Values from experiment

compound & method & unit cell \\
\hline
MgEr2S4 (MnY2S4 type) & experiment & a = 12.51 Å, b = 12.63 Å, c = 3.74 Å \\
CaFBr (P4/nmm, PbFCl type) & experiment & a = 3.883 Å, c = 8.051 Å \\
Ti2Cu3 (P4/nmm, Ti2Cu3 type) & experiment & a = 3.13 Å \\
CaFe2O4 (Pnam setting, third of three reports) & experiment & a = 9.23 Å, b = 10.705 Å, c = 3.024 Å \\